formula, source, hyperfine field [T]
"BaFe12O19 (P63/mmc, magnetoplumbite, 4f2 site, for Fe, 298 K)", experimental, 51.7
"SrFe12O19 (12k site, for Fe, 298 K)", experimental, 41.6
"FePt (P4/mmm, L1_0, ordered equiatomic alloy, for Fe, 298 K)", experimental, 27.1
"Fe4N (γ', site II (2 N neighbours), cube-face normal parallel to magnetization, for Fe)", experimental, 23.5